Laboratory data

Experiments find that U (orthorhombic, along b, 293 K) has a linear thermal expansion coefficient of 0.5 10⁻⁶/K.
Experiment gives BP (600 K) a linear thermal expansion coefficient of 5 10⁻⁶/K.
Experiment gives TiO2 a linear thermal expansion coefficient of 9.1 10⁻⁶/K.
Experiment gives LiF a linear thermal expansion coefficient of 32.3 10⁻⁶/K.
Experiment gives In a linear thermal expansion coefficient of 33 10⁻⁶/K.
Experiment gives Al2O3 (in the basal plane, 123 K) a linear thermal expansion coefficient of 0.9 10⁻⁶/K.
Experiments find that Al (273 to 373 K) has a linear thermal expansion coefficient of 22.21 10⁻⁶/K.
Experiment gives Al2SiO5 (andalusite, along b, 300 K) a linear thermal expansion coefficient of 8.1 10⁻⁶/K.